Experimental results

formula	Poisson's ratio (experimental)
BN (polycrystal, hexagonal, pyrolytic, parallel to deposition surface, along a, 298 K)	-0.025
SrSO4 (celestite, isotropic polycrystalline average)	0.38
Th0.977Ca0.023O1.977 (ceramic, ThO2 + 0.5 wt% CaO, sintered, 298 K)	0.28
H2O (polycrystal, ice, 269 K)	0.33
Ti (P63/mmc, α (hcp), 293 K)	0.36
Fe ((100) face, in-plane ratio, from elastic compliances, along [100])	0.36
Cu (isotropic aggregate, 293 K)	0.34
TiB2 (polycrystal, purity > 98%, 1273 K)	0.11
Si3N4 (ceramic, sintered, 1673 K)	0.26
Al2O3 (R-3c, ceramic, α, 99.9% pure, 3.99 g/cm3, grain size 15-45 um)	0.22
Ca0.75Fe4Sb12 (Im-3, polycrystal, filled skutterudite, 99% dense, hand milled and hot pressed, 298 K)	0.25
Zr (polycrystal, arc-melted sponge Zr, 298 K)	0.35